Measured properties

compound	piezoelectric coefficient e15 (lab-measured) [C/m²]
CdS (hexagonal 6mm)	-0.21
GaN	-0.3
LiNbO3 (299 K)	3.69
LiNbO3 (trigonal, 298 K)	3.72